Ce2CoIn8
Band gap: 0 eV

Nd4InSbS9
Band gap: 2.12 eV

Zn2In2S5
Band gap: 2.62 eV

InBO3
Band gap: 5.3 eV

Li2In2SiS6
Band gap: 3.61 eV

InS
Band gap: 1.9 eV